## Sc(H2O)2(BP2O8)(H2O) (hexagonal)
Measured results
unit cell: c = 15.815 Å

## AcPO4(H2O)0.5 (hexagonal)
Measured results
unit cell: a = 7.22 Å, c = 6.65 Å

## Ho (293 K)
Measured results
unit cell: a = 3.58 Å, c = 5.62 Å

## Zn2SiO4 (beta (modified spinel))
Measured results
unit cell: a = 5.74 Å, b = 11.504 Å, c = 8.395 Å

## Li4GeS4 (orthorhombic)
Measured results
unit cell: b = 7.751 Å

## Ag2MoO4 (Fd-3m, spinel)
Measured results
unit cell: a = 9.26 Å

## Tl4PbTe3 (tetragonal)
Measured results
unit cell: c = 13.085 Å

## Ti5Rh4Cr (Pm-3m, CsCl type)
Measured results
unit cell: a = 3.083 Å